Measured properties

NbH0.85 (β, orthorhombic (distorted bcc)) was studied experimentally, and its unit cell equals a = 4.849 Å, b = 4.854 Å, c = 3.383 Å.
Fe9(PO4)4(OH)12 (laubmannite) was studied experimentally, and its unit cell equals a = 13.95 Å, b = 30.77 Å, c = 5.16 Å.
NaAlSiO4 (nepheline type) was studied experimentally, and its unit cell equals a = 9.98 Å, c = 8.44 Å.
Ta (Im-3m, bcc, 298 K) was studied experimentally, and its unit cell equals a = 3.3 Å.